Reported measurements

[measured] Tl2Ba2Ca2Cu3O10 (Tl-2223, maximum observed in class): superconducting temperature = 122 K
[measured] Y0.8Ca0.2Ba2Cu3O7 (ceramic, intragranular, nominal O7-δ, oxygenated 48 h, overdoped): superconducting temperature = 82.7 K
[measured] V3Al: superconducting temperature = 11.8 K
[measured] B12Zr: superconducting temperature = 5.82 K
[measured] ZrN (Fm-3m, NaCl type, 3.5% vacancies): superconducting temperature = 10.7 K
[measured] KNa2C60 (simple cubic, diamagnetic onset): superconducting temperature = 2.5 K
[measured] TlBa2Ca2Cu3O9 (Tl-1223): superconducting temperature = 110 K
[measured] Hg1.4Tl0.6Ba2Y0.7Ca0.3Cu2O8 (polycrystal): superconducting temperature = 57 K